{"formula": "Mg1.1333Fe1.8V0.0667O4 (Fd-3m, ceramic, spinel, quenched from 900 C, 0 K)", "source": "lab-measured", "saturation moment per atom [μB]": 0.27}
{"formula": "CrTe (P63/mmc, NiAs type)", "source": "lab-measured", "saturation moment per atom [μB]": 1.1}
{"formula": "Ni80Fe20 (Fm-3m, fcc, 0 K)", "source": "lab-measured", "saturation moment per atom [μB]": 1}
{"formula": "Pr2Co13Mn4 (77 K)", "source": "lab-measured", "saturation moment per atom [μB]": 1.3}
{"formula": "Co0.5Ni0.5 (fcc, 298 K)", "source": "lab-measured", "saturation moment per atom [μB]": 1.2}
{"formula": "Pr2Fe6Co8B (powder, extrapolated to 1/H = 0, 295 K)", "source": "lab-measured", "saturation moment per atom [μB]": 1.6}
{"formula": "Pt0.9593Fe0.0407", "source": "lab-measured", "saturation moment per atom [μB]": 0.2}
{"formula": "Co2MnSn (L21, spontaneous magnetisation at 4.2 or 5 K)", "source": "lab-measured", "saturation moment per atom [μB]": 1.3}
{"formula": "Fe3O4 (magnetite, approximate value)", "source": "lab-measured", "saturation moment per atom [μB]": 0.57}
{"formula": "Y3Fe5O12 (garnet, 0 K)", "source": "lab-measured", "saturation moment per atom [μB]": 0.25}
{"formula": "Fe0.25Ni0.75 (atomically ordered, 300 K)", "source": "lab-measured", "saturation moment per atom [μB]": 1.2}
{"formula": "Ho3Fe5O12 (Ia-3d, garnet, 0 K)", "source": "lab-measured", "saturation moment per atom [μB]": 0.69}
{"formula": "TbOs2 (P63/mmc, MgZn2 type, 0 K)", "source": "lab-measured", "saturation moment per atom [μB]": 2.4}
{"formula": "Sr1.7Eu0.3FeMoO6 (Fm-3m, cubic double perovskite, 21.58% Fe/Mo antisite defects, 5 K)", "source": "lab-measured", "saturation moment per atom [μB]": 0.18}
{"formula": "Fe (approximate value)", "source": "lab-measured", "saturation moment per atom [μB]": 2.2}
{"formula": "MgFe2O4 (Fd-3m, spinel, slow furnace cooled)", "source": "lab-measured", "saturation moment per atom [μB]": 0.18}